SrF2 (Fm-3m, fluorite type (C1)) | measured | unit cell a = 5.794 Å
Al3NO3 (cubic) | measured | unit cell a = 7.94 Å